By experiment, one obtains for Zn (P63/mmc, hcp) a heat of fusion of 7.3 kJ/mol. Measurements on MgCl2(H2O)6 (monoclinic) yield a heat of fusion of 34 kJ/mol. Measurements on NbCl5 yield a heat of fusion of 34 kJ/mol. By experiment, one obtains for TlNO3 a heat of fusion of 8.8 kJ/mol. Measurements on Hg (solid, at the melting point) yield a heat of fusion of 2.3 kJ/mol. By experiment, one obtains for HCl (solid) a heat of fusion of 2 kJ/mol. By experiment, one obtains for KSCN a heat of fusion of 13 kJ/mol. By experiment, one obtains for AlCl3 (C2/m, monoclinic, D0_15 type) a heat of fusion of 34 kJ/mol.